Measured properties

Al2O3 (ceramic, alpha (corundum), 1200 K) by measurement -> linear thermal expansion coefficient 8.1 10⁻⁶/K
Sn (β, in the basal plane, 273 to 293 K) by measurement -> linear thermal expansion coefficient 15.83 10⁻⁶/K
Y2W3O12 (Pbcn, orthorhombic, average linear, 323 to 973 K) by measurement -> linear thermal expansion coefficient -7 10⁻⁶/K
Cr2O3 (along c) by measurement -> linear thermal expansion coefficient 6.1 10⁻⁶/K
Cu (293 to 373 K) by measurement -> linear thermal expansion coefficient 16.5 10⁻⁶/K
SiC (ceramic, sintered, 273 to 773 K) by measurement -> linear thermal expansion coefficient 4.4 10⁻⁶/K
Sm2O2Te (300 K) by measurement -> linear thermal expansion coefficient 13.5 10⁻⁶/K
SiC (ceramic, hot pressed, Al2O3 additive) by measurement -> linear thermal expansion coefficient 4.5 10⁻⁶/K
Ni2SiO4 (liebenbergite (olivine), Pbnm setting, along a, 298 to 1173 K) by measurement -> linear thermal expansion coefficient 11.9 10⁻⁶/K
Pb (373 K) by measurement -> linear thermal expansion coefficient 29.1 10⁻⁶/K
Al2O3 (ceramic, alumina substrate) by measurement -> linear thermal expansion coefficient 7.5 10⁻⁶/K
CaMg(CO3)2 (dolomite, along c, 298 K) by measurement -> linear thermal expansion coefficient 19.86 10⁻⁶/K